{"formula": "UMn2Si2 (I4/mmm, ThCr2Si2 type)", "source": "measured", "Curie-Weiss temperature [K]": 388}
{"formula": "ZnCr2Se4 (spinel)", "source": "measured", "Curie-Weiss temperature [K]": 115}
{"formula": "Fe0.3965Co0.6035Cl2 (along c)", "source": "measured", "Curie-Weiss temperature [K]": 9.64}
{"formula": "FeSi (P213, B20 (FeSi type))", "source": "measured", "Curie-Weiss temperature [K]": -340}
{"formula": "FeF3 (crystalline)", "source": "measured", "Curie-Weiss temperature [K]": -610}
{"formula": "(V0.56Mo0.44)2O5 (fit above 15 K)", "source": "measured", "Curie-Weiss temperature [K]": -79}
{"formula": "TbBi (Fm-3m, NaCl type)", "source": "measured", "Curie-Weiss temperature [K]": -33}
{"formula": "CdCr2Se4", "source": "measured", "Curie-Weiss temperature [K]": 204}
{"formula": "CePt2Si2", "source": "measured", "Curie-Weiss temperature [K]": -85}
{"formula": "PrB4 (P4/mbm, UB4 type)", "source": "measured", "Curie-Weiss temperature [K]": 5}
{"formula": "GdPtSn (Fe2P type)", "source": "measured", "Curie-Weiss temperature [K]": 32}
{"formula": "VCl3 (R-3, BiI3 type, 90 to 293 K)", "source": "measured", "Curie-Weiss temperature [K]": -35}